CsSnIBr₂ is known to have a band gap of approximately 1.65 eV. It takes approximately 0.6 eV to lift an electron across the band gap of ditellurium bromide (Te₂Br).